Ce2(Pt(CN)4)3(H2O)18 (monoclinic) | lab-measured | density 2.657 g/cm³
TeBr4 (monoclinic) | lab-measured | density 4.3 g/cm³